When Ni0.1Zn0.9Al2O4 (Fd-3m, spinel, quenched from 1473 K) is measured, the unit cell is a = 8.085 Å. Researchers measured BaIrO2.96 (9R, distorted BaRuO3 type, monoclinic) and found that its unit cell is a = 10.005 Å, b = 5.754 Å, c = 15.184 Å. When TiC (cubic close-packed) is measured, the unit cell is a = 4.334 Å. When HoCoSi2 (CeNiSi2 type) is measured, the unit cell is a = 3.932 Å, b = 16.052 Å, c = 3.894 Å. Researchers measured RbMnFeF6 (high-temperature form) and found that its unit cell is a = 7.153 Å, b = 7.434 Å. Researchers measured KLaNb2O7 and found that its unit cell is a = 3.906 Å, b = 21.603 Å, c = 3.888 Å. Researchers measured CsC8 (hexagonal) and found that its unit cell is a = 4.945 Å, c = 17.76 Å. When CsNO3 (Pa-3, powder, cubic, 440 K) is measured, the unit cell is a = 8.98 Å. Researchers measured AgSbS2 (monoclinic) and found that its unit cell is a = 13.197 Å, b = 4.399 Å, c = 12.846 Å. When Pb5Bi12Se23 (monoclinic) is measured, the unit cell is a = 26.415 Å. When Pb2Cu(AsO4)(CrO4)(OH) (fornacite) is measured, the unit cell is a = 8.022 Å, b = 5.906 Å, c = 17.564 Å. When Mg2Th (P63/mmc, C36, phase stable at and below 700 C) is measured, the unit cell is a = 6.086 Å, c = 19.64 Å.